formula, source, unit cell
TmFe2H4.3 (powder), measured, a = 7.839 Å
"Sr2MnGaO4.97 (powder, brownmillerite-type)", measured, "a = 5.402 Å, b = 16.13 Å, c = 5.564 Å"
ThO2 (fcc), measured, a = 5.597 Å
Na2Mg(NH2BH3)4 (I41/a), measured, "a = 9.415 Å, c = 12.413 Å"
"CsUF7 (cubic, 298 K)", measured, a = 5.51 Å
"HBO2 (monoclinic β, P21/a setting)", measured, b = 8.852 Å
"Ga3Ho (P63/mmc, δ, β-Al3Pu type)", measured, "a = 6.084 Å, c = 14.061 Å"
"Mg6Si4O10(OH)8 (P63cm, antigorite)", measured, c = 14.53 Å